Experimental results

formula, source, Seebeck coefficient [μV/K]
MnAl3, lab-measured, -70
Ag (273 K), lab-measured, 1.38
"ScB2 (approximate, weakly temperature dependent up to 773 K)", lab-measured, -7
Cr (300 K), lab-measured, 21.8
"Tl2Ba2Ca0.95Y0.05Cu1.92Co0.08O8 (ceramic, Tl-2212, nominal cations, 300 K)", lab-measured, 9.8
"Cu (Fm-3m, fcc, 273 K)", lab-measured, 1.6
"ZnO (P63mc, film, 2.6e+19 carriers per cm³, wurtzite, n-type, Al-doped, on SrTiO3, deposited at 400 C, carrier density at 300 K, 600 K)", lab-measured, -163
"Bi2Sr2CaCu2O8 (Bi2212, maximum above Tc; oxygen content not measured, near 8, along c, 110 to 115 K)", lab-measured, 4.5
"Bi0.36Sb1.64Te3 (R-3m, polycrystal, p-type, 2.87-3.86e19 holes per cm3 across series, melt-spun at 2000 rpm, 298 K)", lab-measured, 184
"BaCuTeF (P4/nmm, film, 1.7e+20 carriers per cm³, polycrystalline film, p-type, 298 K)", lab-measured, 130
Cr7C3, lab-measured, -7.1
NbGe2, lab-measured, 12
U, lab-measured, 8
"Ba8Ga14Si31 (2.3e+21 carriers per cm³, 298 K)", lab-measured, -50
Pd, lab-measured, -9.8
Ni0.75Rh0.25, lab-measured, 15.33